Task: give the experimental result for Al2O3 (polycrystal, undoped, lattice diffusion inferred from creep rates, for Al).
Answer: activation energy of diffusion 5.6373 eV

Task: give the experimental result for Si0.9Ge0.1 (for Sb).
Answer: activation energy of diffusion 4.07 eV

Q: What activation energy of diffusion has been measured for Ni (for Cu)?
A: 2.6683 eV.

Q: What activation energy of diffusion has been measured for InP (vacancy-assisted, for In)?
A: 3.9 eV.

Q: What activation energy of diffusion has been measured for CsF (doped with precursor 133I, for Xe, 423 to 773 K)?
A: 0.93 eV.

Task: give the experimental result for Ge (for Sb).
Answer: activation energy of diffusion 2.35 eV

Q: What activation energy of diffusion has been measured for InP (self-diffusion, for In)?
A: 3.85 eV.

Q: What activation energy of diffusion has been measured for NbC0.868 (for C, 1900 to 2315 K)?
A: 4.4 eV.

Task: give the experimental result for Li2SO4 (face-centred cubic, for K, 863 to 1093 K).
Answer: activation energy of diffusion 0.1899 eV

Task: give the experimental result for HfO2 (ceramic, monoclinic, tracer diffusion, extrinsic, vacancies fixed by acceptor impurities, for O).
Answer: activation energy of diffusion 0.48 eV

Task: give the experimental result for Cu (Fm-3m, fcc, for Cu).
Answer: activation energy of diffusion 2.0425 eV

Q: What activation energy of diffusion has been measured for CoCr2O4 (Fd-3m, spinel, 51Cr tracer, for Cr)?
A: 3.04 eV.